Laboratory data

LaIrSi3 (McMillan) was studied experimentally, and its electron–phonon coupling constant equals 0.41. In0.8Sb0.2 (amorphous) was studied experimentally, and its electron–phonon coupling constant equals 1.69. Ga (crystalline state) was studied experimentally, and its electron–phonon coupling constant equals 0.42. As measured, Nb41.25Ta13.75Rh45 (amorphous, metallic glass) is found to have an electron–phonon coupling constant of 0.65. Zn (from measured Tc with mu* = 0.13, McMillan) was studied experimentally, and its electron–phonon coupling constant equals 0.38. Zr (McMillan) was studied experimentally, and its electron–phonon coupling constant equals 0.41. As measured, Cd (point-contact (transport-like) lambda, free-electron model) is found to have an electron–phonon coupling constant of 0.44. As measured, Be (from superconducting Tc with mu*=0.10, McMillan) is found to have an electron–phonon coupling constant of 0.24.